Researchers measured Y2C3 and found that its superconducting temperature is 18 K. When ErRh4B4 (CeCo4B4 type) is measured, the superconducting temperature is 8.7 K. Researchers measured Ti80Nb10Sb10 (cold-worked wire, quenched from 950 C before final working) and found that its superconducting temperature is 4.3 K. When CeCo1.67Ni0.33 is measured, the superconducting temperature is 0.46 K. Researchers measured La3Tl (Pm-3m, AuCu3 type) and found that its superconducting temperature is 8.86 K. When Fe0.005NbSe2 (two-layer trigonal prismatic, approximate, transition width 0.5 K, nominal Fe content) is measured, the superconducting temperature is 4 K. When Al is measured, the superconducting temperature is 1.21 K. When CW2 (fcc) is measured, the superconducting temperature is 5.2 K. Researchers measured La1.90Sr0.10Cu0.99Mn0.01O4 (approximate onset, gradual transition) and found that its superconducting temperature is 18 K. Researchers measured NbN and found that its superconducting temperature is 15.6 K. Researchers measured Nb78.1Sn7.3Al7.3Ge7.3 (Pm-3n, Cr3Si type) and found that its superconducting temperature is 12.5 K. Researchers measured Sn (white) and found that its superconducting temperature is 3.69 K. When RhTe2 is measured, the superconducting temperature is 1.5 K. Researchers measured Ca0.93Nd0.07Fe2As2 (onset of lower of two transitions) and found that its superconducting temperature is 12 K. Researchers measured W3Ir2C (cubic) and found that its superconducting temperature is 2.1 K. When Rb2CsC60 (fcc fulleride) is measured, the superconducting temperature is 32 K. When YBa2Cu3O6.9 (approximate value) is measured, the superconducting temperature is 90 K. When NbN is measured, the superconducting temperature is 16 K. When Sn0.7Mo3Se4 (upper end of transition, lower end 4.74 K) is measured, the superconducting temperature is 4.85 K. When Cu1.8Mo6S8 (Chevrel (PbMo6S8 type)) is measured, the superconducting temperature is 10.8 K. Researchers measured Ba2YCu3O7 (polycrystal, orthorhombic, 50% resistive transition, zero field) and found that its superconducting temperature is 96 K. Researchers measured NdBaSrCu3O6.9 (tetragonal, oxygen content approximate) and found that its superconducting temperature is 74 K. When MgB2 (polycrystal, approximate, in-situ powder-in-tube Fe-sheathed tape) is measured, the superconducting temperature is 36.8 K. Researchers measured Sr2RuO4 (tetragonal layered) and found that its superconducting temperature is 1.5 K.